Measured properties

## MnSO4(H2O)5
Experimental results
density: 2.11 g/cm³

## MnSO4(H2O)5 (specific gravity, 288 K)
Experimental results
density: 2.103 g/cm³